Q: What linear thermal expansion coefficient has been measured for Si?
A: 3 10⁻⁶/K.

Task: give the experimental result for Al2O3 (ceramic, sintered insulator ceramic, Al2O3 as main component).
Answer: linear thermal expansion coefficient 7 10⁻⁶/K

Task: give the experimental result for Mg2Al4Si5O18 (ceramic, cordierite, dense ceramic).
Answer: linear thermal expansion coefficient 2 10⁻⁶/K

Q: What linear thermal expansion coefficient has been measured for GaAs?
A: 6.4 10⁻⁶/K.

Q: What linear thermal expansion coefficient has been measured for Zr (in the basal plane, 473 K)?
A: 6.05 10⁻⁶/K.

Q: What linear thermal expansion coefficient has been measured for BeAl2O4 (chrysoberyl, along c, 273 to 373 K)?
A: 5.2 10⁻⁶/K.

Task: give the experimental result for I2 (orthorhombic, room temperature or 0-100 C mean).
Answer: linear thermal expansion coefficient 83.7 10⁻⁶/K

Task: give the experimental result for Ti3GeC2 (323 to 1473 K).
Answer: linear thermal expansion coefficient 7.8 10⁻⁶/K

Task: give the experimental result for BeO (axis average (2a+c)/3, 301 to 1022 K).
Answer: linear thermal expansion coefficient 8.27 10⁻⁶/K

Q: What linear thermal expansion coefficient has been measured for Sm2S3 (300 to 800 K)?
A: 11.4 10⁻⁶/K.

Q: What linear thermal expansion coefficient has been measured for Si (1400 K)?
A: 4.6 10⁻⁶/K.

Q: What linear thermal expansion coefficient has been measured for Zr (Im-3m, bcc, high-temperature bcc phase)?
A: 9 10⁻⁶/K.